Measured properties

Na2MoO4 | lab-measured | formation enthalpy -1467.7 kJ/mol
Cr3Si (Pm-3n, A15) | lab-measured | formation enthalpy -138.1 kJ/mol
LaN (Fm-3m, rock salt) | lab-measured | formation enthalpy -302 kJ/mol
InCl (298 K) | lab-measured | formation enthalpy -186.3 kJ/mol